Measured properties

Researchers measured Nb2SnC (1300 K) and found that its thermal conductivity is 30 W/(m K).
Researchers measured CrB2 (293 K) and found that its thermal conductivity is 22 W/(m K).
Researchers measured HfC (293 K) and found that its thermal conductivity is 22 W/(m K).
When Sm (trigonal) is measured, the thermal conductivity is 13 W/(m K).
Researchers measured Al2O3 (ceramic, 99.8% alumina, sintered, not fully dense, 293 K) and found that its thermal conductivity is 29 W/(m K).
Researchers measured P (Cmce, film, black, orthorhombic, thickness above 15 nm, along zigzag) and found that its thermal conductivity is 40 W/(m K).
Researchers measured Be (173 K) and found that its thermal conductivity is 367 W/(m K).
Researchers measured Ca5(PO4)3F (ceramic) and found that its thermal conductivity is 2.1 W/(m K).
When Mg (300 K) is measured, the thermal conductivity is 156 W/(m K).
When TiO2 (tetragonal, 1273 K) is measured, the thermal conductivity is 4 W/(m K).
Researchers measured CaCO3 (R-3c, calcite, in the basal plane, 273 K) and found that its thermal conductivity is 4.5 W/(m K).
When SiC (ceramic, substrate ceramic) is measured, the thermal conductivity is 70 W/(m K).
When KH2PO4 (in the basal plane, 428 K) is measured, the thermal conductivity is 1.8 W/(m K).
Researchers measured BeO (ceramic, approximate) and found that its thermal conductivity is 209 W/(m K).
When Mo (engineering material, 293 K) is measured, the thermal conductivity is 147 W/(m K).
When Si3N4 (ceramic, commercial grade SN-220, porosity below 0.1%, 293 K) is measured, the thermal conductivity is 17 W/(m K).
When C (graphite, pyrolytic graphite, along c, 173.2 K) is measured, the thermal conductivity is 11 W/(m K).
Researchers measured Re (polycrystal, 100 K) and found that its thermal conductivity is 60 W/(m K).
Researchers measured CdTe (cubic, 300 K) and found that its thermal conductivity is 6.3 W/(m K).
Researchers measured MgCO3 (R-3c, magnesite) and found that its thermal conductivity is 5.8 W/(m K).
When W (interpolated between 273 and 373 K, 300 K) is measured, the thermal conductivity is 171 W/(m K).
When CsCl (Pm-3m, CsCl structure, 298 K) is measured, the thermal conductivity is 0.95 W/(m K).
When Fe (polycrystal, Armco iron, 373 K) is measured, the thermal conductivity is 69 W/(m K).
When Si0.635Ge0.365 (P-doped, 298 K) is measured, the thermal conductivity is 5.1 W/(m K).
Researchers measured La2Be2O5 (Nd-doped) and found that its thermal conductivity is 5 W/(m K).
Researchers measured Al2O3 (ceramic, sintered, 0% porosity, 2000 K) and found that its thermal conductivity is 7 W/(m K).
Researchers measured UO2 (Fm-3m, CaF2 type, 373 K) and found that its thermal conductivity is 7.8 W/(m K).
When Ga2Se3 (F-43m, sphalerite, lattice part, 300 K) is measured, the thermal conductivity is 0.51 W/(m K).
When InAs (lattice part, doped to Seebeck 200 uV/K, 298 K) is measured, the thermal conductivity is 30 W/(m K).
When CaO (cubic, 1273 K) is measured, the thermal conductivity is 7.8 W/(m K).
Researchers measured Mg(NO3)2(H2O)6 (solid) and found that its thermal conductivity is 0.61 W/(m K).
Researchers measured HgTe (293 K) and found that its thermal conductivity is 2.1 W/(m K).